In the laboratory, Na2Te (cF12) shows a unit cell of a = 7.32 Å.
In the laboratory, RhTe2 (P-3m1, CdI2 type, high-temperature) shows a unit cell of a = 3.92 Å, c = 5.41 Å.
In the laboratory, KHo2Fe4As4O2 (I4/mmm, 12442) shows a unit cell of a = 3.866 Å, c = 30.597 Å.
In the laboratory, Pb5Bi6Se14 (monoclinic) shows a unit cell of b = 4.2 Å.